Experimental results

Task: give the experimental result for Gd0.5Sr0.5CoO3 (Pnma, ceramic).
Answer: Curie temperature 162 K